Experimental results

compound	refractive index (measured)
Cu(UO2)2(AsO4)2(H2O)8 (at 589 nm, middle principal value)	1.647
Ca(OH)2	1.57
(NH4)8Th(SO4)6(H2O)2 (greatest principal value)	1.538
CuAl6(PO4)4(OH)8(H2O)4 (at 589 nm, turquoise, middle principal value, 298 K)	1.62
FeAsO4(H2O)2 (at 589 nm, scorodite)	1.79
HgS (at 590 nm, cinnabar, in the basal plane)	2.905
Te (along c, 300 K)	6.3
Al2(PO4)(OH)3 (C2/m, at 589 nm, augelite, greatest principal value)	1.5877
NaF (average index)	1.34
KH2PO4 (at 694.3 nm, in the basal plane)	1.506
Ca2H2Si2O7(H2O) (at 589 nm, suolunite, least principal value)	1.61
MoO3 (at 589 nm, parallel to a, middle principal value)	2.29
NaCl (Fm-3m, at 10000 nm, rock salt, read from a plotted curve)	1.493
Al2O3 (sapphire, 300 K)	1.75
Al(OH)3 (P21/c, at 589 nm, gibbsite, least principal value)	1.577
Ca4Si2O7F2 (at 589 nm, greatest principal value)	1.606
GeS2 (amorphous, film, at 632.8 nm, before light exposure, film under 100 nm thick)	2.15
BeAl2O4 (at 589 nm, chrysoberyl, least principal value)	1.745
CsDy(SO4)2(H2O)4 (P21/c, at 435 nm, middle principal value)	1.55
ZrO2 (film, at 500 nm, mixed orthorhombic and monoclinic, as-deposited, low packing density)	1.8
CaAl2Si7O18(H2O)7 (C2/m, at 589 nm, stilbite, least principal value)	1.49
CsK2Sb (at 206 nm)	0.717
SrF2 (at 546 nm, 288 K)	1.4392
Al2(SO4)(OH)4(H2O)7 (P21/c, at 589 nm, aluminite, least principal value)	1.459
Al2O3 (at 667.8 nm, ruby, Cr-doped (ruby), along c, 295 K)	1.7561
SrAl2(CO3)2(OH)4(H2O) (Pnma, at 589 nm, strontiodresserite, middle principal value)	1.583
KPO3 (at 589 nm, in the basal plane)	1.465
CuAlSe2 (at 5000 nm, along c)	2.4533
Al2(UO2)3(PO4)2(OH)6(H2O)10 (at 589 nm, phuralumite, middle principal value)	1.616
Pb2ScTaO6 (at 700 nm, perovskite)	2.443
SrSO4 (Pnma, at 589 nm, celestite, least principal value)	1.623
CaTiSiO5 (sphene, red light, middle principal value)	1.903